According to lab measurements, TlSn2F5 has a melting point of 475 K.
In the laboratory, CO (I) shows a melting point of 68.1 K.